- Cu (811 K): thermal conductivity (experimental) 358 W/(m K)
- Pb0.999In0.001Te0.999I0.001 (polycrystal, n-type, spark plasma sintered, total, 300 K): thermal conductivity (experimental) 2.5 W/(m K)
- U (polycrystal, high purity, β-treated, 298 K): thermal conductivity (experimental) 25.6 W/(m K)
- MgO (250 K): thermal conductivity (experimental) 73 W/(m K)
- Sn: thermal conductivity (experimental) 62.81 W/(m K)
- VSi2 (298 K): thermal conductivity (experimental) 16.7 W/(m K)
- C (graphite, pyrolytic graphite, perpendicular to layers, along c, 300 K): thermal conductivity (experimental) 5.7 W/(m K)
- Ta (99.9% purity, 373 K): thermal conductivity (experimental) 53.7 W/(m K)